By experiment, one obtains for In (I4/mmm, A6, face-centred tetragonal cell, 4 atoms) a unit cell of a = 4.58 Å, c = 4.94 Å.
Measurements on LaSi2 (body-centred tetragonal) yield a unit cell of a = 4.28 Å.
Measurements on Er2GeO5 (B2/b setting, c unique) yield a unit cell of a = 14.86 Å, b = 10.56 Å, c = 6.83 Å.
Measurements on ThPdAl (P-62m, Fe2P type, along a) yield a unit cell of a = 7.265 Å.
By experiment, one obtains for UGa2 a unit cell of a = 4.22 Å, c = 4.02 Å.
Measurements on Ag3AsS3 (R3c, proustite) yield a unit cell of a = 10.77 Å, c = 8.67 Å.
By experiment, one obtains for Ni3Si (Pm-3m, Cu3Au type) a unit cell of a = 3.504 Å.
By experiment, one obtains for WC (hP2) a unit cell of a = 2.91 Å.
By experiment, one obtains for Yb2PbS4 (orthorhombic, short axis c) a unit cell of a = 11.78 Å, b = 14.08 Å.
Measurements on SnSb4Te7 yield a unit cell of a = 4.295 Å, c = 23.973 Å.
Measurements on ErNi4In (F-43m, MgCu4Sn type) yield a unit cell of a = 6.996 Å.
By experiment, one obtains for Ti3O2 (tetragonal, phase range includes this composition) a unit cell of a = 5.33 Å, c = 6.645 Å.
Measurements on Cs (bcc) yield a unit cell of a = 6.1 Å.
By experiment, one obtains for P (black phosphorus, in-plane vector a2, layer normal along c) a unit cell of b = 3.31 Å.
Measurements on LaOs2 (Fd-3m, C15 Cu2Mg type) yield a unit cell of a = 7.736 Å.
Measurements on AlPt2 (powder, Co2Si type, high-temperature phase) yield a unit cell of a = 5.401 Å, b = 4.055 Å, c = 7.899 Å.
Measurements on PbMoO4 (I41/a, tetragonal) yield a unit cell of a = 5.432 Å.
Measurements on Ca2Mn(AsO4)2(H2O)2 (brandite) yield a unit cell of a = 5.889 Å, b = 12.968 Å, c = 5.684 Å.
Measurements on BaC2 (C11, face-centred tetragonal cell) yield a unit cell of a = 6.22 Å, c = 7.06 Å.
By experiment, one obtains for SmCo0.75Ge3 (BaNiSn3 type) a unit cell of a = 4.277 Å, c = 9.799 Å.
By experiment, one obtains for ZnS (F-43m, zincblende, 298 K) a unit cell of a = 5.411 Å.
Measurements on UO2 (Fm-3m, cubic) yield a unit cell of a = 5.46 Å.
By experiment, one obtains for Ru0.89Ni0.11As (ruthenarsenite, natural mineral, approximate composition with minor Ir, Rh, Pd, Os) a unit cell of a = 5.628 Å, b = 3.239 Å, c = 6.184 Å.
By experiment, one obtains for DyFeNi4 a unit cell of a = 4.901 Å, c = 3.999 Å.